Task: give the experimental result for K2Ag2GeS4 (monoclinic).
Answer: unit cell a = 13.293 Å, b = 6.359 Å, c = 12.401 Å

Task: give the experimental result for ZrO2 (Fm-3m, cubic fluorite, undoped, 2673 K).
Answer: unit cell a = 5.257 Å

Q: What unit cell has been measured for EuMnO3 (orthorhombic)?
A: b = 5.842 Å.

Q: What unit cell has been measured for LiMgPtSb (F-43m, filled zincblende type)?
A: a = 6.308 Å.

Q: What unit cell has been measured for Al20Cu2Mn3 (orthorhombic)?
A: a = 24.2 Å, b = 12.5 Å, c = 7.75 Å.

Task: give the experimental result for KH2AsO4 (298 K).
Answer: unit cell a = 7.63 Å

Task: give the experimental result for MnSi1.7361 (Nowotny chimney-ladder, incommensurate, Mn subsystem of incommensurate composite, 298 K).
Answer: unit cell c = 4.367 Å

Q: What unit cell has been measured for TbRe2 (P63/mmc, MgZn2 type (C14))?
A: a = 5.397 Å, c = 8.797 Å.

Task: give the experimental result for FeAsS (arsenopyrite).
Answer: unit cell a = 5.74 Å, b = 5.67 Å, c = 5.78 Å

Q: What unit cell has been measured for RhTaO4 (P42/mnm, C4 (rutile) type)?
A: a = 4.69 Å, c = 3.03 Å.

Task: give the experimental result for KNa2YSi8O19(H2O)5 (monteregianite-(Y)).
Answer: unit cell a = 9.512 Å, b = 23.956 Å, c = 9.617 Å

Task: give the experimental result for Hg3Pb16Sb18S46 (marrucciite, monoclinic).
Answer: unit cell b = 4.117 Å

Q: What unit cell has been measured for Be3Al2(SiO3)6 (P6/mcc, beryl)?
A: a = 9.206 Å, c = 9.205 Å.

Q: What unit cell has been measured for U6Co (body-centered tetragonal)?
A: a = 10.36 Å, c = 5.21 Å.

Q: What unit cell has been measured for U0.926Y0.074O2 (ceramic)?
A: a = 5.455 Å.

Task: give the experimental result for Bi0.9Y0.1CrO3 (orthorhombic perovskite).
Answer: unit cell a = 5.545 Å, b = 7.718 Å, c = 5.388 Å

Q: What unit cell has been measured for BaNb7O9 (P4/mmm)?
A: a = 4.195 Å, c = 12.426 Å.

Task: give the experimental result for Ca2SiO4 (β).
Answer: unit cell a = 5.502 Å, b = 6.753 Å, c = 9.28 Å

Q: What unit cell has been measured for Ni75.5Al24.5 (polycrystal, nanocrystalline, long-range order lost after high-pressure shear)?
A: a = 3.591 Å.

Task: give the experimental result for Nb2GaC (MAX phase).
Answer: unit cell a = 3.13 Å, c = 13.56 Å

Q: What unit cell has been measured for MnS (F-43m, sphalerite, 298 K)?
A: a = 5.611 Å.

Task: give the experimental result for CsCl (CsCl type).
Answer: unit cell a = 4.11 Å

Q: What unit cell has been measured for V8O15 (triclinic, P-1 cell, 298 K)?
A: a = 5.42 Å, b = 7.02 Å, c = 40.65 Å.

Task: give the experimental result for MgB2 (P6/mmm, AlB2 type, 298 K).
Answer: unit cell a = 3.085 Å, c = 3.521 Å